| Crystal | E_g (eV) |
|---|---|
| CdTl₂Se₄ | 0.84 |
| AgTlSe₂ | 0.72 |
| thallium vanadium sulfide (Tl₃VS₄) | 1.8 |
| thallous bromide | 2.68 |